composition & method & unit cell \\
\hline
FeNaP2O7 (II) & experiment & b = 7.905 Å \\
Pb2Hg (CuAu type, face-centered tetragonal) & experiment & a = 3.52 Å, c = 4.512 Å \\
Np (β, tetragonal, 586 K) & experiment & a = 4.897 Å, c = 3.388 Å \\
Li4Ti5O12 (spinel) & experiment & a = 8.355 Å \\
Au2MnAl (Fm-3m, powder, Heusler, cooled from 700 C over 6 h) & experiment & a = 6.358 Å \\
Mo2C (β, hexagonal L'3) & experiment & a = 3 Å, c = 4.734 Å \\
Cs2MnP2O7 & experiment & a = 16.34 Å, b = 5.387 Å, c = 9.887 Å \\
TaS2 (R3m, 6R) & experiment & c = 35.94 Å \\
PbMnTeO6 (kuranakhite, orthorhombic) & experiment & a = 5.11 Å, b = 8.91 Å, c = 5.32 Å \\
Er2(SO4)3(H2O)8 (monoclinic) & experiment & a = 18.164 Å, b = 6.68 Å, c = 13.443 Å \\
Ni7B3 (P63/mmc, hexagonal) & experiment & a = 6.96 Å, c = 4.38 Å \\
Ti3SiC2 (Ti3SiC2 type) & experiment & a = 3.068 Å, c = 17.67 Å \\
HoCo2B2 (I4/mmm, 298 K) & experiment & a = 3.556 Å \\
AgGaSe2 (I-42d, chalcopyrite, 298 K) & experiment & a = 5.985 Å, c = 10.9 Å \\
HgTe (F-43m, zincblende) & experiment & a = 6.45 Å \\
Mg2In (~C22, phase stable below 300 C) & experiment & a = 8.4 Å, c = 6.96 Å \\
Ni2Ga (P63/mmc, B8) & experiment & a = 3.99 Å, c = 4.97 Å \\
RhAs2 (CoSb2 type) & experiment & b = 6.08 Å \\
NiFe2O4 (annealed) & experiment & a = 8.337 Å \\
YB4 (P4/mbm, tetragonal D1e) & experiment & a = 7.09 Å, c = 4.01 Å \\
NbC0.98 (Fm-3m, powder, B1) & experiment & a = 4.471 Å \\
ThFe4P12 (Im-3, filled skutterudite) & experiment & a = 7.8 Å \\
Li0.50NbO2 (powder, hexagonal) & experiment & a = 2.919 Å, c = 10.453 Å \\
PtS2 (P-3m1, CdI2 type, 523 K) & experiment & a = 3.545 Å, c = 5.082 Å \\